TiGe2 has an energy gap of 0 eV. It is a metal. BaHgGeSe4 has a wider energy gap (2.49 eV) than Tl2Ge2Se5 (2.0 eV). Tl2GeS3's energy gap is 2.3 eV.